Experimental results

Researchers measured As (grey metallic) and found that its density is 5.7 g/cm³.